Task: give the experimental result for ZnV2O4 (spinel).
Answer: Néel temperature 40 K